Reported measurements

composition, source, Debye temperature [K]
"YbB6 (effective value at the Yb site, 4.2 K)", experimental, 171